- B2S3 (monoclinic): unit cell (lab-measured) a = 4.048 Å, b = 37.09 Å, c = 10.73 Å
- WSe2 (P63/mmc, 2H): unit cell (lab-measured) a = 3.282 Å, c = 12.937 Å
- Na (Im-3m, bcc): unit cell (lab-measured) a = 4.289 Å
- Nb2C (orthorhombic, ζ-Fe2N type): unit cell (lab-measured) a = 12.36 Å, b = 10.89 Å, c = 4.96 Å
- InN: unit cell (lab-measured) a = 3.54 Å, c = 5.705 Å
- Bi2Sr2CaCu2O8 (Bi2212, oxygen content 8-δ): unit cell (lab-measured) a = 5.41 Å, b = 5.42 Å, c = 30.93 Å
- Rb2ThO3 (Fm-3m, cubic, NaCl type): unit cell (lab-measured) a = 5.475 Å
- RhF3 (R-3c, RhF3 type): unit cell (lab-measured) a = 4.873 Å, c = 13.55 Å